composition & method & refractive index \\
\hline
Sr(NO3)2 (at 589 nm, cubic) & experiment & 1.567 \\
SiO2 (at 630 nm, quartz, in the basal plane) & experiment & 1.546 \\
KCl (Fm-3m, at 656.3 nm, sylvite, relative to air, 291 K) & experiment & 1.4872 \\
YLiF4 (I41/a, in the basal plane) & experiment & 1.454 \\
TiO2 (P42/mnm, rutile, visible light, in the basal plane) & experiment & 2.616 \\
CaU6O19(H2O)11 (at 589 nm, becquerelite, least principal value) & experiment & 1.73 \\
Pt(NH3)2Cl2 (at 589 nm, greatest principal value) & experiment & 1.812 \\
InAs (near the band-gap wavelength) & experiment & 3.52 \\